Reported measurements

Hg (solid, mean value fitted over temperature range, calorimetric, 31 to 232 K) | lab-measured | Debye temperature 97 K
Bi | lab-measured | Debye temperature 110 K
SrO (Fm-3m, rock salt, Hill average of single-crystal elastic constants, elastic, 298 K) | lab-measured | Debye temperature 437.8 K
I (limit T to 0 K, calorimetric) | lab-measured | Debye temperature 109 K
V5Si3 (film, Bloch-Grüneisen fit with parallel resistor, resistivity) | lab-measured | Debye temperature 345 K
V3Ga0.5Sn0.5 (Pm-3n, beta-W, Sn site, from high-temperature recoil-free fraction slope) | lab-measured | Debye temperature 276 K
Cu2GeSe3 (tetragonal, 300 K) | lab-measured | Debye temperature 168 K
Tc (P63/mmc, hcp, approximate value) | lab-measured | Debye temperature 435 K
Nd (for T near half the Debye temperature, calorimetric) | lab-measured | Debye temperature 150 K
Mg (from low-temperature heat capacity, calorimetric) | lab-measured | Debye temperature 400 K
Li2Pt3B (P4332, cubic, normal state in field above Hc2, calorimetric) | lab-measured | Debye temperature 240 K
MgO (cubic) | lab-measured | Debye temperature 950 K
Sn (Fd-3m, gray, fit where Cv is about half the Dulong-Petit value, calorimetric) | lab-measured | Debye temperature 260 K
Bi (limit T to 0 K, calorimetric) | lab-measured | Debye temperature 120 K
Nb (from VRH-averaged elastic constants, elastic) | lab-measured | Debye temperature 268 K
Pt (low-temperature value) | lab-measured | Debye temperature 240 K
VO1.990 (from Cp at 50-100 K using Debye function tables, calorimetric, 50 to 100 K) | lab-measured | Debye temperature 890 K
ZrB2 (calorimetric) | lab-measured | Debye temperature 585 K
CaMnO3 (from fit to heat capacity near 200 K, calorimetric) | lab-measured | Debye temperature 648 K
CsCdF3 (Pm-3m, perovskite (cubic), from room-temperature elastic constants, Hill average, elastic, 298 K) | lab-measured | Debye temperature 284.2 K
W (calorimetric, 0 to 15 K) | lab-measured | Debye temperature 378 K
TiC (300 K) | lab-measured | Debye temperature 935 K
Cr (limit as T approaches 0 K) | lab-measured | Debye temperature 630 K
Fe (very uncertain, magnetic specific heat hard to separate, calorimetric) | lab-measured | Debye temperature 355 K